Experimental results

Task: give the experimental result for Si (donor, NL10 centre, approximate value, for thermal double donor partially passivated by hydrogen).
Answer: defect level below the conduction band 36 meV

Q: What defect level below the conduction band has been measured for SiC (P63mc, 4H, donor, hexagonal site, for P)?
A: 53 meV.

Q: What defect level below the conduction band has been measured for Si (-/0 transition, for divacancy)?
A: 413 meV.

Q: What defect level below the conduction band has been measured for Ge (Ag2- level, for Ag)?
A: 90 meV.

Task: give the experimental result for ZnO (P63mc, wurtzite, donor, Zn site, for Al).
Answer: defect level below the conduction band 53 meV

Q: What defect level below the conduction band has been measured for SiC (4H, donor, hexagonal site (assignment uncertain), for S)?
A: 275 meV.

Task: give the experimental result for GaP (isoelectronic electron trap, N on P site, activation energy, for N).
Answer: defect level below the conduction band 10 meV

Task: give the experimental result for GaN (donor, for O).
Answer: defect level below the conduction band 30 meV

Task: give the experimental result for GaP (F-43m, zincblende, donor, Ga site, for Si).
Answer: defect level below the conduction band 82 meV

Task: give the experimental result for GaAs (donor, Ga site, for Sn).
Answer: defect level below the conduction band 6 meV

Q: What defect level below the conduction band has been measured for SiC (F-43m, 3C, donor, C site, for N)?
A: 48 meV.

Q: What defect level below the conduction band has been measured for Si (film, donor, at about 1e17 cm-3 doping, MBE layer, for Sb)?
A: 27 meV.

Q: What defect level below the conduction band has been measured for GaP (donor, for S)?
A: 104 meV.

Q: What defect level below the conduction band has been measured for Ga2O3 (C2/m, β, donor, low donor concentration limit, approximate, for Si)?
A: 30 meV.

Task: give the experimental result for Al0.2Ga0.3In0.5P (donor, approximate value, for Se).
Answer: defect level below the conduction band 95 meV

Q: What defect level below the conduction band has been measured for Si (donor, 1s(A1) ground state, for P)?
A: 46 meV.